[measured] MgO (Fm-3m, (100) face, rock-salt): Vickers hardness = 8.9 GPa